Experimental results

By experiment, one obtains for V (at normal volume (V/V0 = 1)) a Grüneisen parameter of 1.29.

By experiment, one obtains for NaCl (Fm-3m, NaCl structure, thermodynamic, 298 K) a Grüneisen parameter of 1.64.

By experiment, one obtains for Ge (high-temperature value) a Grüneisen parameter of 0.76.

By experiment, one obtains for MgO (Fm-3m, rock salt, 293 K) a Grüneisen parameter of 1.523.

Measurements on MnO (Fm-3m, rock salt, 296 K) yield a Grüneisen parameter of 1.498.

Measurements on Be (from cV/beta extrapolated to 0 K) yield a Grüneisen parameter of 1.18.

By experiment, one obtains for BeAl2O4 (olivine, 298 K) a Grüneisen parameter of 1.272.

Measurements on N2 (P63/mmc, β, 40 K) yield a Grüneisen parameter of 2.04.

Measurements on Rh (close-packed) yield a Grüneisen parameter of 2.3.

Measurements on Pd yield a Grüneisen parameter of 2.26.

Measurements on Bi2Se3 yield a Grüneisen parameter of 1.4.

Measurements on Cu yield a Grüneisen parameter of 1.8.

Measurements on KI yield a Grüneisen parameter of 1.41.

By experiment, one obtains for Al2O3 a Grüneisen parameter of 1.3.

Measurements on SiO2 (β-quartz, 1000 K) yield a Grüneisen parameter of -0.071.

Measurements on Be3Al2(SiO3)6 (P6/mcc, beryl, 298 K) yield a Grüneisen parameter of 0.09.

By experiment, one obtains for Xe (Fm-3m, fcc, 8 K) a Grüneisen parameter of 2.8.

By experiment, one obtains for TlBr (Pm-3m, CsCl type, 300 K) a Grüneisen parameter of 2.762.

Measurements on SiC (high-temperature value) yield a Grüneisen parameter of 0.76.

By experiment, one obtains for NaCl (600 K) a Grüneisen parameter of 1.63.

By experiment, one obtains for Al (298 K) a Grüneisen parameter of 2.09.

By experiment, one obtains for CdF2 a Grüneisen parameter of 2.45.

By experiment, one obtains for Cu (derived from expansion, compressibility and heat capacity) a Grüneisen parameter of 1.96.

By experiment, one obtains for Zr a Grüneisen parameter of 1.09.